Measured properties

## Na3CaPSiO7 (clinophosinaite)
Lab-measured results
density: 2.88 g/cm³

## NaNbO3 (lueshite (perovskite))
Lab-measured results
density: 4.44 g/cm³

## Sb (grey, 293 K)
Lab-measured results
density: 6.68 g/cm³

## Mg (P63/mmc, hcp, 99.9% pure, 293 K)
Lab-measured results
density: 1.738 g/cm³

## HoB2 (hexagonal)
Lab-measured results
density: 8.72 g/cm³

## Ti (polycrystal, α, commercially pure)
Lab-measured results
density: 4.51 g/cm³

## Cu2Se
Lab-measured results
density: 6.8 g/cm³

## K2Cr2O7 (α)
Lab-measured results
density: 2.69 g/cm³